Values from experiment

[lab-measured] Fe3Al (Fe site with 0 Al nearest neighbours, ordered alloy, low temperature, for Fe): hyperfine field = 31.8 T
[lab-measured] Fe3Ga (Pm-3m, L1_2, for Fe, 298 K): hyperfine field = 26.9 T
[lab-measured] Y3Fe5O12 (Ia-3d, garnet, octahedral a site, 0.50 T applied field, for Fe, along [111], 298 K): hyperfine field = 48.1 T
[lab-measured] PrCo12B6 (high-field line, Co in domains, for Co, 4.2 K): hyperfine field = 7.07 T
[lab-measured] Fe1.9Mn1.1Al (Fm-3m, L21, Fe X-sublattice, high-field sextet; sample also contains fct phase, for Fe, 80 K): hyperfine field = 30 T
[lab-measured] Fe0.55Mn0.375Al0.075 (powder, fcc, mean of field distribution, disordered quenched alloy, nominal composition, for Fe, 298 K): hyperfine field = 2.687 T
[lab-measured] Fe3O4 (Fd-3m, spinel, octahedral B site, for Fe, 298 K): hyperfine field = 46 T
[lab-measured] Fe3O4 (magnetite, higher-field of two sextets, for Fe, 298 K): hyperfine field = 49 T
[lab-measured] BaFe12O19 (P63/mmc, polycrystal, M-type hexaferrite (magnetoplumbite), 4f2 site, for Fe, 298 K): hyperfine field = 51.9 T
[lab-measured] Fe2SiO4 (Pnma, fayalite (olivine), M1 site, low temperature, approximate, for Fe): hyperfine field = 32 T
[lab-measured] FeO(OH) (akaganéite, first of three sextets, for Fe, 4.2 K): hyperfine field = 48.9 T
[lab-measured] GaV4S8 (powder, isotropic part only, for V, 1.4 K): hyperfine field = 0.5 T